Laboratory data

[experimental] NH4NO3 (solid, high-temperature modification): heat of fusion = 1.5 kcal/mol
[experimental] HF (solid): heat of fusion = 1.1 kcal/mol